Values from experiment

- Al2O3 (sapphire, approximate): thermal conductivity (experimental) 0.4 W/(cm K)
- Cu (purity at least 99.9%, 25 K): thermal conductivity (experimental) 68 W/(cm K)
- Pb (commercial purity, chemical lead, 298 K): thermal conductivity (experimental) 0.35 W/(cm K)
- Cu (low temperature, purity-dependent, 4.2 K): thermal conductivity (experimental) 7 W/(cm K)
- TiO2 (P42/mnm, rutile, along c, 350 K): thermal conductivity (experimental) 0.094 W/(cm K)
- Cr (bcc): thermal conductivity (experimental) 0.921 W/(cm K)
- Pd (Fm-3m, fcc, 273 to 373 K): thermal conductivity (experimental) 0.76 W/(cm K)
- Y (α, 298 K): thermal conductivity (experimental) 0.172 W/(cm K)
- Ni (at least 99.9% pure, 6 K): thermal conductivity (experimental) 3.77 W/(cm K)
- TiC (sample density 4.77 g/cm3, 1115 K): thermal conductivity (experimental) 0.404 W/(cm K)
- Cu (291 K): thermal conductivity (experimental) 3.939 W/(cm K)
- NH4H2AsO4: thermal conductivity (experimental) 0.0043 W/(cm K)
- InAs (F-43m, zincblende, 300 K): thermal conductivity (experimental) 0.3 W/(cm K)
- I (polycrystal, recommended value, high purity, 300 K): thermal conductivity (experimental) 0.00449 W/(cm K)
- Ga0.875In0.125Sb (polycrystal, 300 K): thermal conductivity (experimental) 0.08 W/(cm K)
- AlN (hexagonal, 300 K): thermal conductivity (experimental) 2.5 W/(cm K)
- Au (purity at least 99.9%, 1200 K): thermal conductivity (experimental) 2.62 W/(cm K)
- KCl (300 K): thermal conductivity (experimental) 0.0657 W/(cm K)
- Al2O3 (sapphire, 973 K): thermal conductivity (experimental) 0.11 W/(cm K)
- BeO: thermal conductivity (experimental) 2.36 W/(cm K)
- C (diamond, type IIb, 100 K): thermal conductivity (experimental) 54.2 W/(cm K)
- GaN (film, on sapphire): thermal conductivity (experimental) 1.3 W/(cm K)
- NiO (82 K): thermal conductivity (experimental) 2.5 W/(cm K)
- NaCl (lattice part, 273 K): thermal conductivity (experimental) 0.064 W/(cm K)
- Pt (99.999% pure, 800 K): thermal conductivity (experimental) 0.729 W/(cm K)
- Ru (polycrystal, 373.2 K): thermal conductivity (experimental) 1.15 W/(cm K)
- NH4ClO4 (polycrystal, solid, pressed powder, 2.3% porosity, 373.2 K): thermal conductivity (experimental) 0.00452 W/(cm K)
- Y3Fe5O12 (microwave ferrite substrate): thermal conductivity (experimental) 0.06 W/(cm K)
- C (Fd-3m, film, diamond, CVD film, sample SQ-E, round robin mean, 21% scatter): thermal conductivity (experimental) 4.7 W/(cm K)
- Fe (chemically pure, 1073 K): thermal conductivity (experimental) 0.3 W/(cm K)
- GaP (F-43m, zincblende, 300 K): thermal conductivity (experimental) 0.77 W/(cm K)
- V (Im-3m, bcc, 373 K): thermal conductivity (experimental) 0.32 W/(cm K)